{"formula": "CaCO3 (R-3c, at 589 nm, calcite, greatest principal value)", "source": "experimental", "refractive index": 1.7}